When Cu0.6Ni0.4 (300 K) is measured, the thermal conductivity is 30 W/(m K).
When VN (cubic, 293 K) is measured, the thermal conductivity is 11.72 W/(m K).
When Sb2Te3 (film, magnetron sputtered film, total, 298 K) is measured, the thermal conductivity is 0.37 W/(m K).
Researchers measured Al2O3 (alumina, substrate material, 298 K) and found that its thermal conductivity is 37 W/(m K).
When Bi (523 K) is measured, the thermal conductivity is 7.53 W/(m K).
When SiC (ceramic, sintered, typical grade, 873 K) is measured, the thermal conductivity is 48 W/(m K).
Researchers measured BeO (373 K) and found that its thermal conductivity is 216 W/(m K).
Researchers measured FeOOH (polycrystal, goethite, 298 K) and found that its thermal conductivity is 2.91 W/(m K).
When In (from smoothed fit to data, 298 K) is measured, the thermal conductivity is 81.75 W/(m K).
Researchers measured Al2O3 (ceramic, >99.7% pure, with MgO, density 3.65-3.89 g/cm3, 298 K) and found that its thermal conductivity is 30 W/(m K).
When Pd (Fm-3m, fcc, 300 K) is measured, the thermal conductivity is 71.8 W/(m K).
Researchers measured UO2 (ceramic, dense, fine-grained, typical value, 773 K) and found that its thermal conductivity is 4.5 W/(m K).
Researchers measured Bi40Te58.5Se1.5 (4.3e+19 carriers per cm³, n-type, in the basal plane, 300 K) and found that its thermal conductivity is 1.7 W/(m K).
Researchers measured Y2O3 (ceramic, black, H2-treated, 99% purity, 0.5-4% porosity, 2023 K) and found that its thermal conductivity is 5.3 W/(m K).
When BeO (ceramic, 773 K) is measured, the thermal conductivity is 65.7 W/(m K).
When Au (99.999%, annealed, 293 K) is measured, the thermal conductivity is 296.4 W/(m K).
Researchers measured Ga2O3 (β, floating-zone grown, along [100]) and found that its thermal conductivity is 11 W/(m K).
When CaF2 (polycrystal, Irtran 3) is measured, the thermal conductivity is 9.7 W/(m K).
When Al (99.9% purity) is measured, the thermal conductivity is 225 W/(m K).
When Mo is measured, the thermal conductivity is 127.9 W/(m K).
When Si3N4 (P63/m, ceramic, β, grain-oriented, Y2O3 additive, tape-cast and HIPed at 2773 K, along stacking direction) is measured, the thermal conductivity is 65 W/(m K).
When Ta2Be17 (1033 K) is measured, the thermal conductivity is 29.9 W/(m K).
When MgO (ceramic, rough guide value, 1973 K) is measured, the thermal conductivity is 9.2 W/(m K).
Researchers measured Be3Al2Si6O18 (beryl, in the basal plane, 298 K) and found that its thermal conductivity is 7.8 W/(m K).